Values from experiment

ZnIn2Se4 (direct, photoconductivity, 300 K) | experimental | band gap 2.0 eV
Si3N4 (amorphous, approximate value) | experimental | band gap 5.0 eV
CdTe (F-43m, zinc blende, 0 K) | experimental | band gap 1.6 eV
InP (F-43m, zincblende, 77 K) | experimental | band gap 1.41 eV
RbF (Fm-3m, rock salt, mostly low-temperature values) | experimental | band gap 10.3 eV
Ga0.5In0.5P (300 K) | experimental | band gap 1.9 eV
CrSi2 (indirect, optical absorption) | experimental | band gap 0.35 eV
CdSe (300 K) | experimental | band gap 1.7 eV
TaON | experimental | band gap 2.4 eV
C (Fd-3m, diamond, extrapolated to 0 K, Varshni fit, 0 K) | experimental | band gap 5.49 eV
GaN (P63mc, film, 1e+19 carriers per cm³, wurtzite, n-type, epitaxial film, optical absorption, 300 K) | experimental | band gap 3.39 eV
InN (P63mc, wurtzite, direct, low temperature) | experimental | band gap 0.73 eV